As measured, BeO (alpha, 298 K) is found to have a unit cell of a = 2.698 Å, c = 4.377 Å.